Values from experiment

Measurements on AlO(OH) (powder, boehmite, major phase in Zn-containing synthesis product with fraipontite) yield a unit cell of a = 2.87 Å, b = 12.23 Å, c = 3.69 Å.
By experiment, one obtains for YAl3(BO3)4 (Nd-doped) a unit cell of a = 9.293 Å, b = 9.293 Å, c = 7.245 Å.
By experiment, one obtains for MnP (B31) a unit cell of a = 5.917 Å, b = 5.26 Å, c = 3.173 Å.
Measurements on SrAlSiN3 yield a unit cell of a = 9.843 Å, b = 5.76 Å, c = 5.177 Å.